Values from experiment

- Hg(NO3)2(H2O)0.5 (293 K): density (lab-measured) 4.39 g/cm³